In the laboratory, Ir shows a vacancy formation energy of 1.97 eV. According to lab measurements, V (bcc) has a vacancy formation energy of 2.1 eV. According to lab measurements, Ni74.1Al25.9 (effective enthalpy, 74.1 at.% Ni, for Ni) has a vacancy formation energy of 1.65 eV. In the laboratory, W (Im-3m, bcc) shows a vacancy formation energy of 3.68 eV. In the laboratory, Kr (solid) shows a vacancy formation energy of 0.08 eV. According to lab measurements, Kr (solid, for Kr) has a vacancy formation energy of 0.08 eV. According to lab measurements, Ni (fcc) has a vacancy formation energy of 1.78 eV. According to lab measurements, Ag (best value from quenching and positron annihilation) has a vacancy formation energy of 1.13 eV. According to lab measurements, Nb (Im-3m, bcc) has a vacancy formation energy of 3.07 eV. According to lab measurements, W (Im-3m, bcc) has a vacancy formation energy of 3.6 eV. In the laboratory, Ag (single vacancy) shows a vacancy formation energy of 1.1 eV. In the laboratory, Pt (Fm-3m, fcc) shows a vacancy formation energy of 1.32 eV.